| formula | static permittivity, lab-measured |
|---|---|
| La0.21Na0.21Ca0.58Ti0.42Fe0.29Nb0.29O3 (ceramic, at 6.6 GHz) | 58.9 |
| LiF (at 1 MHz, 353 K) | 9.11 |
| Si (low-frequency) | 11.9 |
| Ba0.5Sr0.5TiO3 (film, at 1 MHz, zero bias, undoped) | 1187 |
| SrTiO3 (approximate value, 298 K) | 300 |
| Li2MgTi0.6(Mg0.3333Ta0.6667)0.4O4 (ceramic, microwave frequency) | 15.73 |
| KF (Fm-3m, rock-salt) | 5.8 |
| SiC (6H) | 10.2 |
| InSb (approximate) | 18 |
| Al2O3 (R-3c, ceramic, α (corundum), 99% Al2O3 ceramic, 773 K) | 10.3 |
| LiNbO3 (epsilon33, clamped, along c) | 28 |
| Sr2NaNb5O15 (ceramic, tungsten bronze, textured ceramic, 298 K) | 1100 |
| ZnS (hexagonal) | 8.3 |
| Al2O3 (R-3c, sapphire, 10^4 to 9x10^9 Hz, along c, 773 K) | 12.54 |
| Zn0.3Co0.7TiO3 (ceramic, microwave frequency) | 22 |
| Ca0.975Zn0.025La4Ti5O17 (ceramic, at 6.7 GHz) | 57 |
| AlN (film, constant strain, epitaxial MOCVD on sapphire, along c) | 9.5 |
| PbZr0.525Ti0.472Fe0.003O3 (ceramic) | 820 |
| Ca0.73Nd0.27Ti0.73Al0.27O3 (ceramic, at microwave frequency) | 45 |
| Zr0.8TiSn0.2O4 (ceramic, at microwave frequencies) | 38 |
| GaAs | 12.56 |
| K0.44Na0.52Li0.04Nb0.86Ta0.10Sb0.04O3 (ceramic, <100> textured) | 1570 |
| Ga2O3 (C2/m, β) | 10.2 |
| Al2O3 (low frequency, 298 K) | 8.8 |
| AlN (ceramic, at 1 MHz) | 10 |
| C (Fd-3m, diamond, at 400 MHz) | 5.5 |
| MgAl2O4 (ceramic, dense-sintered) | 9 |
| Sr0.75Ba0.25Nb2O6 (tungsten bronze, along a) | 500 |
| Bi4Ti3O12 (film, rf sputtered at 550 C, 0.50 um thick) | 200 |
| ZnS (film, evaporated film) | 10 |
| RbBr (at 0.86 MHz, relative to benzene standard) | 4.87 |
| PbZn0.2933Nb0.5867Ti0.12O3 (constant stress (free), along c) | 612.4 |